Reported measurements

Experiments find that Ta (thermionic emitter) has a work function of 4.19 eV.
Experiment gives TbB6 (well-indexed samples; another measurement gives 3.26 eV) a work function of 2.99 eV.
Experiment gives Pd (average of reported values) a work function of 4.98 eV.
Experiments find that Mo (average of many determinations) has a work function of 4.3 eV.
Experiments find that ZrO2 (apparent (Richardson) work function, 1400 to 1700 K) has a work function of 4.11 eV.
Experiments find that Al ((110) face) has a work function of 3.88 eV.
Experiment gives Cr2O3 a work function of 5 eV.
Experiments find that Al (approximate, surface state affects value) has a work function of 4.2 eV.
Experiments find that Sc2O3 has a work function of 4.04 eV.
Experiments find that W (approximate, bare thermionic electrode) has a work function of 4.5 eV.
Experiment gives HfO2 (activated, 1300 to 1500 K) a work function of 3.76 eV.
Experiment gives CaB6 (effective, with Richardson constant 2.6 A/cm2/K2) a work function of 2.86 eV.